Experimental results

According to lab measurements, NaBe4SbO7 (P63mc, swedenborgite) has a unit cell of a = 5.48 Å, c = 8.94 Å.
According to lab measurements, NiTi (B19') has a unit cell of b = 4.12 Å.
In the laboratory, LiGeCrO4 (Fd-3m, spinel) shows a unit cell of a = 8.197 Å.
In the laboratory, Ca8Al4(OH)24(CO3)0.78Cl1.30(OH)1.14(H2O)11.02 (hydrocalumite) shows a unit cell of b = 11.523 Å, c = 16.271 Å.